Values from experiment

Task: give the experimental result for ZrNiSn (half-Heusler, ARPES).
Answer: band gap 0.66 eV

Task: give the experimental result for CdSe (P63mc, wurtzite, direct, 300 K).
Answer: band gap 1.73 eV

Q: What band gap has been measured for GaAs (direct, Varshni Eg at 0 K, 0 K)?
A: 1.52 eV.

Task: give the experimental result for CdSnAs2 (I-42d, chalcopyrite, 0 K).
Answer: band gap 0.26 eV

Q: What band gap has been measured for Cs2CdP2Se6 (monoclinic)?
A: 2.63 eV.

Task: give the experimental result for ZnMn2O4 (spinel, p-type).
Answer: band gap 1.7 eV

Q: What band gap has been measured for WS2 (2H, bulk)?
A: 1.35 eV.

Q: What band gap has been measured for Al23O27N5 (Fd-3m, spinel)?
A: 6.2 eV.

Task: give the experimental result for GaAs0.51Sb0.49 (approximate value).
Answer: band gap 0.72 eV

Q: What band gap has been measured for CdSe (300 K)?
A: 1.74 eV.

Task: give the experimental result for TmSe0.60Te0.40 (4f-5d gap).
Answer: band gap 0.04 eV

Q: What band gap has been measured for Fe2O3 (R-3c, film, hematite, anodized and annealed film)?
A: 2.2 eV.

Q: What band gap has been measured for BP (F-43m, zincblende, indirect, x-ray photoelectric, 573 K)?
A: 2.0 eV.

Q: What band gap has been measured for PbS (Fm-3m, rock salt, direct, infrared absorption, 298 K)?
A: 0.4 eV.

Q: What band gap has been measured for BaZrO3?
A: 5.3 eV.

Q: What band gap has been measured for CaSb2O6 (powder)?
A: 3.6 eV.

Task: give the experimental result for BiSeI (Pnma, SbSI type).
Answer: band gap 1.32 eV

Task: give the experimental result for Al0.48In0.52As (direct, 298 K).
Answer: band gap 1.45 eV

Q: What band gap has been measured for I (bulk crystalline iodine)?
A: 1.25 eV.

Task: give the experimental result for Eu2CuO4.
Answer: band gap 1.7 eV

Task: give the experimental result for ZnS (F-43m, zincblende).
Answer: band gap 3.83 eV

Task: give the experimental result for GaP0.55As0.45 (polycrystal, indirect, photovoltaic and luminescence).
Answer: band gap 1.92 eV

Q: What band gap has been measured for PbSe (direct, 77 K)?
A: 0.17 eV.

Task: give the experimental result for P (black phosphorus, bulk, approximate value).
Answer: band gap 0.3 eV